CdAl2S4 is a wide-gap material with a band gap of about 4.2 eV. K10Zn4Ge4S17 exhibits a band gap of 3.34 eV.